Values from experiment

formula, source, unit cell
"YbI2 (P-3m1, CdI2 type)", measured, a = 4.49 Å
EuB6 (cubic), measured, a = 4.163 Å
"Pb3(SeO3)Cl4(H2O) (orlandiite, triclinic)", measured, c = 9.233 Å
"Ni(OH)2 (P-3m1, powder, CdI2 type)", measured, c = 4.626 Å